[experimental] B2O3 (amorphous, 523 K): shear modulus = 6.29 GPa
[experimental] Ti (P63/mmc, polycrystal, α (hcp), untextured, approximate, at the beta transus, 1155 K): shear modulus = 20 GPa
[experimental] CaCO3 (R-3c, calcite, Hill average from measured single-crystal stiffnesses, 298 K): shear modulus = 31.74 GPa
[experimental] GaAs (single-crystal shear modulus equal to (C11-C12)/2, not polycrystal average, 300 K): shear modulus = 32.5 GPa
[experimental] BP: shear modulus = 136 GPa
[experimental] SiC (ceramic, hot-pressed, 298 K): shear modulus = 180 GPa
[experimental] Al (torsion modulus, rod axis along given direction, along [111]): shear modulus = 24.52 GPa
[experimental] ZnF2 (P42/mnm, rutile, Hill average of single-crystal constants, 298 K): shear modulus = 39.33 GPa
[experimental] B2O3 (amorphous, glass, 573 K): shear modulus = 4.75 GPa
[experimental] Pb (Voigt average of single-crystal constants): shear modulus = 10.1 GPa
[experimental] CaSO4 (anhydrite, isotropic aggregate value, 298 K): shear modulus = 29.3 GPa
[experimental] Ru: shear modulus = 176 GPa
[experimental] SiO2 (amorphous, 1271 K): shear modulus = 33.57 GPa
[experimental] Mg1.84Fe0.16SiO4 (Pnma, olivine, isotropic average, 298 K): shear modulus = 79 GPa
[experimental] (SnS)1.2(TiS2)2 (polycrystal, G1, interlayer shear, from VT1 and density, textured polycrystal, in the basal plane): shear modulus = 9.6 GPa
[experimental] W (Im-3m, bcc): shear modulus = 155.93 GPa
[experimental] Pb (A1): shear modulus = 7.35 GPa
[experimental] SiO2 (P3121, α-quartz): shear modulus = 40 GPa
[experimental] Fe2SiO4 (Pnma, fayalite, isotropic Hashin-Shtrikman average from measured single-crystal stiffnesses, 298 K): shear modulus = 50.7 GPa
[experimental] Re (296 K): shear modulus = 174.5 GPa
[experimental] Al2O3 (ceramic): shear modulus = 148.9 GPa
[experimental] Ta (bcc): shear modulus = 69 GPa
[experimental] ZnS (cubic): shear modulus = 31.5 GPa
[experimental] Mg3Al2(SiO4)3 (pyrope): shear modulus = 92 GPa